Laboratory data

Researchers measured KAlSi2O6 (leucite, at optical frequencies, natural mineral, along c) and found that its electronic permittivity is 2.27.
Researchers measured AgGaTe2 (along c, 300 K) and found that its electronic permittivity is 11.